Laboratory data

## Cu2GeS3 (diamond type)
Lab-measured results
microindentation hardness: 390 kgf/mm²

## Nb0.994O0.006 (H50, oxygen dissolved in Nb wire)
Lab-measured results
microindentation hardness: 150 kgf/mm²

## ZrSi2 (orthorhombic)
Lab-measured results
microindentation hardness: 1030 kgf/mm²

## ThO2 (cubic)
Lab-measured results
microindentation hardness: 945 kgf/mm²